Measured properties

By experiment, one obtains for Co0.799Ni0.201 (chemical interdiffusion, for Ni, 1153 to 1573 K) a diffusion prefactor D0 of 1.6 cm²/s.